Laboratory data

Measurements on CdS yield a static permittivity of 9.7.

Measurements on Si (high resistivity, microwave substrate) yield a static permittivity of 12.

By experiment, one obtains for Na0.55Nd0.5TiO3 (ceramic, cubic perovskite, microwave frequency, nominal composition with excess Na) a static permittivity of 110.

Measurements on LiTaO3 (trigonal, along c, 298 K) yield a static permittivity of 45.

Measurements on BaTiO3 (ceramic, solid-state powder, sintered at 1350 C, grain size 7.1 um, 293 K) yield a static permittivity of 2000.

By experiment, one obtains for Ba3Nd2Ti2Nb2O15 (at microwave frequency) a static permittivity of 46.8.

By experiment, one obtains for AlN (ceramic, at 1 MHz, 298 K) a static permittivity of 8.5.

Measurements on SrLaAlO4 (tetragonal, approximate) yield a static permittivity of 16.8.

Measurements on SiO2 (α-quartz, extrapolated to zero frequency, in the basal plane) yield a static permittivity of 4.436.

By experiment, one obtains for PbMg0.25Nb0.5Ti0.25O3 (ceramic, eps33 component) a static permittivity of 2100.

Measurements on Al2O3 (ceramic, at 1 to 3 GHz, commercial alumina ceramic, 298 K) yield a static permittivity of 9.95.

Measurements on Ca2GdTaO6 (ceramic, microwave frequency) yield a static permittivity of 27.

Measurements on GaAs (at 0.5 THz) yield a static permittivity of 12.9.

Measurements on NiWO4 (component 22, 5-500 kHz, along b, 298 K) yield a static permittivity of 13.6.

By experiment, one obtains for SrPr0.5Ta0.5O3 (ceramic, microwave frequency) a static permittivity of 32.

Measurements on KCl (Fm-3m, NaCl structure, 300 K) yield a static permittivity of 4.86.

By experiment, one obtains for BaTiO3 (ceramic, perovskite, poled ceramic, sample I, along poling axis, constant stress, along c, 298 K) a static permittivity of 1900.

By experiment, one obtains for PbZr0.52Ti0.48O3 (ceramic, tetragonal perovskite, poled, at 1 kHz, doped with 1% Nb2O5) a static permittivity of 1300.

Measurements on BeO yield a static permittivity of 7.3.

Measurements on BaTiO3 (tetragonal, unclamped, low frequency, along c) yield a static permittivity of 135.

Measurements on CdTe (at 1 Hz-100 kHz) yield a static permittivity of 11.

By experiment, one obtains for Al6Si2O13 (ceramic, mullite) a static permittivity of 5.

Measurements on MgO (cubic, 298 K) yield a static permittivity of 9.65.

Measurements on ZrSiO4 (zircon, along c, 293 K) yield a static permittivity of 12.

Measurements on NH4H2PO4 (in the basal plane) yield a static permittivity of 57.6.

By experiment, one obtains for MgTa1.3Nb0.7O6 (ceramic, at microwave frequency) a static permittivity of 26.2.

By experiment, one obtains for Na0.475K0.475Li0.05Nb0.95Ta0.05O3 (ceramic, approximate; sintered with 1 mol% Li2O, 298 K) a static permittivity of 450.

By experiment, one obtains for (La0.5Na0.5TiO3)0.42(CaFe0.5Nb0.5O3)0.58 (ceramic, perovskite, at microwave frequency) a static permittivity of 59.

Measurements on MgO (low frequency) yield a static permittivity of 9.83.

Measurements on Al2O3 (R-3c, corundum, at microwave frequencies, along c) yield a static permittivity of 11.59.

Measurements on MgAl2O4 (Fd-3m, spinel, at 1 MHz) yield a static permittivity of 8.6.

Measurements on CdTe (F-43m, zincblende) yield a static permittivity of 10.23.